Laboratory data

Sm (sublimation enthalpy at 25 C, 298 K) | lab-measured | cohesive energy 206.57 kJ/mol
Cs | lab-measured | cohesive energy 79.8 kJ/mol
Zr (enthalpy of atomisation at 298.15 K, 298.15 K) | lab-measured | cohesive energy 608.8 kJ/mol
Co | lab-measured | cohesive energy 427.2 kJ/mol
Li (atomisation enthalpy at 298 K, from the element's standard state, 298 K) | lab-measured | cohesive energy 161.5 kJ/mol
Cr (standard enthalpy of atomization) | lab-measured | cohesive energy 397 kJ/mol
Tm (enthalpy of atomisation at 298 K, not 0 K, 298 K) | lab-measured | cohesive energy 232.2 kJ/mol
Pt (enthalpy of atomisation, 298 K) | lab-measured | cohesive energy 566 kJ/mol
K (atomisation enthalpy at 298 K, 298 K) | lab-measured | cohesive energy 89.2 kJ/mol
U (atomisation enthalpy at 298 K, 298 K) | lab-measured | cohesive energy 533 kJ/mol
W (Im-3m, bcc, standard enthalpy of atomisation, 298 K) | lab-measured | cohesive energy 849.4 kJ/mol
Ba (enthalpy of atomisation) | lab-measured | cohesive energy 175 kJ/mol
P (white, enthalpy of atomisation at 298 K, 298 K) | lab-measured | cohesive energy 317 kJ/mol
CaCO3 (standard enthalpy of atomization) | lab-measured | cohesive energy 2850 kJ/mol
SiO2 (amorphous, enthalpy of atomisation from thermochemical data, 298 K) | lab-measured | cohesive energy 1851.5 kJ/mol
Mg (P63/mmc, hcp) | lab-measured | cohesive energy 147.79 kJ/mol